The band gap is 0.43 eV for Th3P4 and 2.0 eV for BP.